{"formula": "K2CO3 (298 K)", "source": "measured", "standard entropy [J/(mol K)]": 155}
{"formula": "CdAl2O4 (298 K)", "source": "measured", "standard entropy [J/(mol K)]": 125}
{"formula": "PbO (red, 298 K)", "source": "measured", "standard entropy [J/(mol K)]": 65}
{"formula": "P (solid made of P4 molecules, 298.15 K)", "source": "measured", "standard entropy [J/(mol K)]": 41}
{"formula": "WCl4 (298 K)", "source": "measured", "standard entropy [J/(mol K)]": 184}
{"formula": "NaCN (cubic, 298 K)", "source": "measured", "standard entropy [J/(mol K)]": 116}
{"formula": "Na2B4O7 (298 K)", "source": "measured", "standard entropy [J/(mol K)]": 190}
{"formula": "CaF2 (298 K)", "source": "measured", "standard entropy [J/(mol K)]": 68}